## ZrB2 (approximate value, floating-zone crystal)
Experimental results
microindentation hardness: 1970 kgf/mm²